Laboratory data

As measured, Ba8Cu5Si41 (sample density 3.83 g/cm3, 298 K) is found to have a Young's modulus of 129 GPa. Al (300 K) was studied experimentally, and its Young's modulus equals 70.1 GPa. As measured, Hf (P63/mmc, hcp, annealed) is found to have a Young's modulus of 138 GPa. As measured, Pt (polycrystal, wire, 0.0940 mm2 section, no current, 298 K) is found to have a Young's modulus of 167.93 GPa.